Silver gallium ditelluride is a semiconductor. Its band gap is 1.32 eV.

Ag2HgSnS4 exhibits a band gap of 1.38 eV.